According to lab measurements, U (α, along [100], 298 K) has a resistivity of 41 μΩ cm.
In the laboratory, NbB2 (P6/mmm, ceramic, AlB2 type, dense, hot-pressed) shows a resistivity of 32 μΩ cm.
In the laboratory, HoB4 (ceramic, sintered, corrected for 22-30% porosity, 298 K) shows a resistivity of 30 μΩ cm.
According to lab measurements, Zr (hcp, 273 K) has a resistivity of 41 μΩ cm.
According to lab measurements, Sb has a resistivity of 39 μΩ cm.
According to lab measurements, Cu (annealed, IACS standard value, 293 K) has a resistivity of 1.7 μΩ cm.
According to lab measurements, Cu0.140Ni0.860 (15 wt% Cu, 293 K) has a resistivity of 23 μΩ cm.
In the laboratory, Cu0.4178Pd0.5822 (400 K) shows a resistivity of 47 μΩ cm.
In the laboratory, Cu0.7561Au0.2439 (300 K) shows a resistivity of 11 μΩ cm.
In the laboratory, Cu0.626Pd0.374 (polycrystal, 350 K) shows a resistivity of 28 μΩ cm.
In the laboratory, Ta0.2W0.8 (polycrystal, powder metallurgy, read from smoothed curve) shows a resistivity of 10 μΩ cm.
In the laboratory, Pd0.472Cu0.528 shows a resistivity of 37 μΩ cm.
In the laboratory, La (α, dhcp, 293.15 K) shows a resistivity of 57 μΩ cm.
According to lab measurements, Mo (Im-3m, bcc, 293 K) has a resistivity of 5.7 μΩ cm.
According to lab measurements, Co (conductivity, rounded to integer) has a resistivity of 5.9 μΩ cm.
According to lab measurements, Ni (Fm-3m, cubic, 300 K) has a resistivity of 6.8 μΩ cm.
In the laboratory, Bi (α, 293 K) shows a resistivity of 120 μΩ cm.
In the laboratory, Mg (given as electrical conductivity) shows a resistivity of 4.5 μΩ cm.
In the laboratory, Pt0.875Rh0.125 (293 K) shows a resistivity of 18 μΩ cm.
According to lab measurements, Cu (annealed, over 99.90% pure, 293 K) has a resistivity of 1.7 μΩ cm.
In the laboratory, Zn (293 K) shows a resistivity of 6.2 μΩ cm.
In the laboratory, Fe (conductivity, 99.99+% purity, 298 K) shows a resistivity of 9.7 μΩ cm.
According to lab measurements, W2N (β, 298 K) has a resistivity of 71 μΩ cm.
According to lab measurements, Cu (annealed, 90 K) has a resistivity of 0.3 μΩ cm.